Experimental results

compound, source, band gap [eV]
ZnSb (0 K), experimental, 0.6
"C (Fd-3m, diamond, approximate)", experimental, 5.5
"GaAs (direct, E0 critical point, 300 K)", experimental, 1.43
"TaON (powder, metal-loaded photocatalyst)", experimental, 2.4
Al0.28Ga0.72As (direct), experimental, 1.83
"CuGaS2 (I-42d, chalcopyrite, 300 K)", experimental, 2.43
"NaSn0.5Fe0.5S2 (powder, trigonal)", experimental, 1.5
Ag2O, experimental, 1.3
Pb0.8Sn0.2Te (0 K), experimental, 0.09
"ZnIn2Te4 (β, chalcopyrite type)", experimental, 1.4
"CuGaSe2 (film, evaporated film)", experimental, 1.68
AlSb (electrical determination), experimental, 1.65
CuInSe2 (n-type), experimental, 1.01
"GaN (film, hexagonal, native hcp grains, parabolic DOS fit, resolution 0.2 eV, EELS)", experimental, 3.3
"OsSi2 (approximate, from intrinsic conduction, high-temperature resistivity)", experimental, 1.4
"BiOCl (P4/nmm, matlockite, indirect, approximate value)", experimental, 3.2
"GaN (P63mc, wurtzite, 1.6 K)", experimental, 3.5
"CaS (Fm-3m, NaCl structure, indirect, X-Gamma, 2 K)", experimental, 4.43
CdAs2 (298 K), experimental, 1.0
"CrSi2 (film, hexagonal, polycrystalline film, from intrinsic conductivity above 500 K, electrical conductivity vs temperature)", experimental, 0.35
ZnO (film), experimental, 3.28
Ga0.5In0.5P (direct), experimental, 1.85
"B (R-3m, β-rhombohedral, approximate experimental value)", experimental, 1.5
"Cu2O (low temperature, yellow exciton series gap)", experimental, 2.17